Values from experiment

compound, source, density [g/cm³]
"AgI (P63mc, β, wurtzite)", experimental, 5.67
Pb2P2Se6 (monoclinic), experimental, 6.174
"BeO (P63mc, bromellite, natural crystals, about 98% BeO)", experimental, 3.017
Ca(OH)2 (portlandite), experimental, 2.26
"(MgO)1(Al2O3)5.02 (spinel, 92.7 wt% Al2O3)", experimental, 3.624
Pt (298 K), experimental, 21.37
"C (Fd-3m, diamond, specific gravity of natural mineral)", experimental, 3.5
"KYF4 (P31, trigonal, 300 K)", experimental, 3.49